Values from experiment

LaFe0.94Co0.06AsO (P4/nmm, ZrCuSiAs type) was studied experimentally, and its superconducting temperature equals 13 K.
As measured, Ti75Nb20Ta5 (polycrystal, nominal composition, cast and homogenized) is found to have a superconducting temperature of 7.1 K.
As measured, LuBa2Cu4O8 (Cmmm, 124, maximum Tc) is found to have a superconducting temperature of 82 K.
As measured, YBa2Cu3O7 (orthorhombic) is found to have a superconducting temperature of 93 K.
As measured, Hg0.8Pb0.2Ba2Ca2Cu3O8 (P4/mmm, tetragonal) is found to have a superconducting temperature of 125 K.
As measured, B4Rh4Sm (CeCo4B4 type (tP18)) is found to have a superconducting temperature of 2.7 K.
HgBa2Ca2Cu3O8 (P4/mmm, nominal oxygen content) was studied experimentally, and its superconducting temperature equals 133 K.
Tl2CaBa2Cu2O8 (film, thick film, highest Tc, oxygen content not determined) was studied experimentally, and its superconducting temperature equals 103 K.